compound, source, Knoop hardness [kgf/mm²]
"Al2O3 (R-3c, α (sapphire), in the basal plane)", measured, 1800
KCl (200 g load), measured, 7.2